## Cr (at 216 nm, 298 K)
Measured results
extinction coefficient: 1.7

## B (R-3m, polycrystal, at 450 nm, beta-rhombohedral, 298 K)
Measured results
extinction coefficient: 1

## Pd (at 633 nm)
Measured results
extinction coefficient: 4.3

## Au (at 600 nm)
Measured results
extinction coefficient: 3

## PbS (at 81.57 nm)
Measured results
extinction coefficient: 0.47

## As2Se3 (at 688 nm, along a)
Measured results
extinction coefficient: 0.00041

## Sn (at 589.3 nm)
Measured results
extinction coefficient: 5.3

## Au (film, at 1950 nm, 298 K)
Measured results
extinction coefficient: 11

## Ag (film, at 560 nm, approximate)
Measured results
extinction coefficient: 3.5

## Sr (at 578 nm, in vacuum)
Measured results
extinction coefficient: 2.1

## Au (at 700 nm, bulk metal)
Measured results
extinction coefficient: 4

## Ir (at 124 nm)
Measured results
extinction coefficient: 1